composition	size of the valence band offset (measured) [eV]
Al0.2Ga0.8N (P63mc, wurtzite, with GaN, GaN's edge is higher)	0.2
Ga0.7Al0.3As (with GaAs, GaAs's edge is higher)	0.13
LiCoO2 (film, LiF thermally evaporated on LiCoO2, with LiF)	4.5
CdS (Si overlayer on f substrate, with Si, Si's edge is higher)	1.55
AlAs ((100) face, epitaxial heterostructure, from AlxGa1-xAs/GaAs studies, with GaAs)	0.45
AlN (with GaN, along [0001])	0.8
CdTe ((111) face, with SiO2, CdTe's edge is higher)	4.7
Si (with GaP, Si's edge is higher)	0.8
CdS (film, chemical-bath CdS on three-stage co-evaporated film, Cu-deficient interface layer, nominal Ga fraction 0.2, with CuIn0.8Ga0.2Se2, CuIn0.8Ga0.2Se2's edge is higher)	0.7
In0.08Ga0.92As (film, strained GaInAs layer on GaAs, with GaAs, In0.08Ga0.92As's edge is higher)	0.078